{"formula": "MnSe (Fm-3m, α, NaCl type)", "source": "experimental", "density [g/cm³]": 5.47}
{"formula": "Cr2O3 (specific gravity)", "source": "experimental", "density [g/cm³]": 5.21}
{"formula": "Sb (amorphous, 298 K)", "source": "experimental", "density [g/cm³]": 6.22}
{"formula": "(NH4)2CrO4 (Pm)", "source": "experimental", "density [g/cm³]": 1.91}
{"formula": "PbO2 (293 K)", "source": "experimental", "density [g/cm³]": 9.363}
{"formula": "H2NSO3H (orthorhombic)", "source": "experimental", "density [g/cm³]": 2.15}
{"formula": "PmBr3", "source": "experimental", "density [g/cm³]": 5.38}
{"formula": "Li2O2 (given as specific gravity)", "source": "experimental", "density [g/cm³]": 2.36}
{"formula": "TeI4 (orthorhombic)", "source": "experimental", "density [g/cm³]": 5.145}
{"formula": "SnI4 (Pa-3, cubic)", "source": "experimental", "density [g/cm³]": 4.46}
{"formula": "Mg2Al4Si5O18 (indialite, synthetic)", "source": "experimental", "density [g/cm³]": 2.51}
{"formula": "Nd2O3 (P-3m1, A)", "source": "experimental", "density [g/cm³]": 7.42}